formula & method & Young's modulus [GPa] \\
\hline
Cu (bonded Cu-Cu) & experiment & 120 \\
WC & experiment & 689.48 \\
Cu (derived from tabulated single-crystal compliances, along [100]) & experiment & 66 \\
UO2 (Fm-3m, ceramic, fluorite, corrected to full density, 300 K) & experiment & 219 \\
Si (listed for {111} crack plane) & experiment & 163 \\
Sb & experiment & 54.4 \\
Ni (polycrystal, quasistatic, commercial heat-exchanger material, 475 K) & experiment & 197 \\
Al (mean of various sources) & experiment & 71 \\
W0.99Ta0.01 (polycrystal, indentation modulus, unimplanted, 200-300 nm depth) & experiment & 403.4 \\
SiC (ceramic, α (mainly 6H), 99.3% dense, sintered with 3700 ppm B, minor graphite) & experiment & 410 \\
Al (298 K) & experiment & 70.8 \\
SiC (α, whisker, along its axis) & experiment & 485 \\
ThB4 (P4/mbm, ThB4 type) & experiment & 148 \\
Si (whisker) & experiment & 165 \\
Co (polycrystal, 298 K) & experiment & 203 \\
Fe (Im-3m, polycrystal, α) & experiment & 209.86 \\
SiC (ceramic, armour-grade tile, density 3.155 g/cm3) & experiment & 391 \\
Be (hexagonal, 293 K) & experiment & 307 \\
Fe (alpha (bcc), 99.9+% purity) & experiment & 197 \\
Al2O3 (α, fibre, 298 K) & experiment & 382 \\
Ti (P63/mmc, α, approximate value, 298 K) & experiment & 105 \\
SiO2 (amorphous, film, PECVD interlevel dielectric) & experiment & 60 \\
C (diamond) & experiment & 1143 \\
(ZrO2)0.97(Y2O3)0.03 (ceramic, partially stabilised with 3 mol% Y2O3, 298 K) & experiment & 205 \\
Be (grade I-70A) & experiment & 289 \\
VC & experiment & 422 \\
Si3N4 (amorphous, film, PECVD, sensor passivation layer) & experiment & 97 \\
Al2O3 (sapphire) & experiment & 430 \\
Fe (Im-3m, α) & experiment & 196.13 \\
Sn & experiment & 48 \\
Si3N4 (film, CVD, 350 nm thick) & experiment & 146 \\
Gd3Sc2Ga3O12 (Nd-doped) & experiment & 210 \\